InN is known to have a band gap of approximately 0.7 eV. BN (hexagonal) is an insulator with a band gap of 5.96 eV.